{"formula": "GaN (film, 3e+17 carriers per cm³, acceptor, NA 9.5e19, ND 2.5e19 cm-3, for Mg)", "source": "experimental", "defect level above the valence band [meV]": 155}
{"formula": "ZnO (film, acceptor, for Na)", "source": "experimental", "defect level above the valence band [meV]": 164}
{"formula": "GaN (P63mc, wurtzite, acceptor, Ga site, for Mg)", "source": "experimental", "defect level above the valence band [meV]": 160}
{"formula": "SiC (R3m, 15R, acceptor, hexagonal site, for Ga)", "source": "experimental", "defect level above the valence band [meV]": 300}
{"formula": "ZnO (deep acceptor, Zn site, for Na)", "source": "experimental", "defect level above the valence band [meV]": 600}
{"formula": "Ge (acceptor, 0/- transition, for Cu)", "source": "experimental", "defect level above the valence band [meV]": 44}
{"formula": "GaN (film, acceptor, optical depth, low temperature, weak Mg doping, for Mg)", "source": "experimental", "defect level above the valence band [meV]": 265}
{"formula": "GaN (wurtzite, acceptor, activation energy, for Mg)", "source": "experimental", "defect level above the valence band [meV]": 170}
{"formula": "Ge (acceptor, dislocation-free p-type, attribution to V2H likely, for divacancy-hydrogen complex)", "source": "experimental", "defect level above the valence band [meV]": 72}
{"formula": "Ge (double acceptor, Bi doped, for divacancy-Bi complex)", "source": "experimental", "defect level above the valence band [meV]": 160}
{"formula": "AlN (acceptor activation energy, for Mg)", "source": "experimental", "defect level above the valence band [meV]": 630}
{"formula": "C (Fd-3m, diamond, acceptor, for B, 223 to 323 K)", "source": "experimental", "defect level above the valence band [meV]": 373}
{"formula": "GaP (acceptor, on P site, for Si)", "source": "experimental", "defect level above the valence band [meV]": 204}
{"formula": "CdTe (polycrystal, acceptor, for As)", "source": "experimental", "defect level above the valence band [meV]": 90}
{"formula": "Si (A+ state of acceptor, binding of second hole (+/0), for B)", "source": "experimental", "defect level above the valence band [meV]": 1.8}
{"formula": "GaAs (film, shallow acceptor, MBE-grown, for Be)", "source": "experimental", "defect level above the valence band [meV]": 30}
{"formula": "GaAs (double acceptor, second level, B on As site, for B)", "source": "experimental", "defect level above the valence band [meV]": 203}
{"formula": "GaAs (acceptor, hole trap HL3, seen in Fe-diffused material, for Fe)", "source": "experimental", "defect level above the valence band [meV]": 590}
{"formula": "ZnSe (acceptor, ground state, for Li)", "source": "experimental", "defect level above the valence band [meV]": 114}
{"formula": "In0.53Ga0.47As (shallow acceptor, for Zn)", "source": "experimental", "defect level above the valence band [meV]": 28}
{"formula": "InP (acceptor, on P site, for C, 1.8 K)", "source": "experimental", "defect level above the valence band [meV]": 41}
{"formula": "GaP (acceptor, for Cd)", "source": "experimental", "defect level above the valence band [meV]": 96}
{"formula": "Ge (for Fe, 30 to 400 K)", "source": "experimental", "defect level above the valence band [meV]": 350}
{"formula": "GaP (acceptor, Si on P site, for Si)", "source": "experimental", "defect level above the valence band [meV]": 204}